Reported measurements

As measured, CaSO4(H2O)2 (gypsum, approximate, rounded value) is found to have a Vickers hardness of 40 kgf/mm². As measured, TiB2 (1373 K) is found to have a Vickers hardness of 600 kgf/mm².